Experiment gives RbTiOPO4 (r42, unclamped) a Pockels coefficient of 14.9 pm/V. Experiment gives Bi12SiO20 (at 630 nm, r41, unclamped) a Pockels coefficient of 5 pm/V. Experiments find that LiNbO3 (at 550 nm, r22, 300 K) has a Pockels coefficient of 3.4 pm/V. Experiment gives Ba2NaNb5O15 (r23) a Pockels coefficient of 13 pm/V. Experiment gives KH2PO4 (at 630 nm, r41, unclamped, 298 K) a Pockels coefficient of 8.6 pm/V. Experiment gives (PbMg0.3333Nb0.6667O3)0.74(PbTiO3)0.26 (effective coefficient r_c, poled along <111>, 298 K) a Pockels coefficient of 91 pm/V. Experiments find that KH2PO4 (at 1000 nm, r63) has a Pockels coefficient of -9 pm/V. Experiments find that LiNbO3 (R3c, at 633 nm, lithium niobate type, r13, clamped) has a Pockels coefficient of 8.6 pm/V. Experiments find that KH2PO4 (at 3390 nm, tetragonal -42m, r63, unclamped) has a Pockels coefficient of 9.7 pm/V. Experiment gives LiNbO3 (at 632.8 nm, r333, clamped) a Pockels coefficient of 28.8 pm/V. Experiments find that RbTiOAsO4 (at 632.8 nm, r42, unclamped, 298 K) has a Pockels coefficient of 14.6 pm/V. Experiments find that GaAs (r41, clamped, 0.9-1.08 um, magnitude only) has a Pockels coefficient of 1.2 pm/V. Experiments find that NH4H2PO4 (longitudinal field along z) has a Pockels coefficient of 8.5 pm/V. Experiment gives HIO3 (at 632.8 nm, α, r63, unclamped, low frequency, 298 K) a Pockels coefficient of 6 pm/V. Experiments find that CdS (P63mc, at 1150 nm, wurtzite, r33) has a Pockels coefficient of 3.2 pm/V. Experiment gives BaTiO3 (effective longitudinal coefficient, clamped) a Pockels coefficient of 23 pm/V.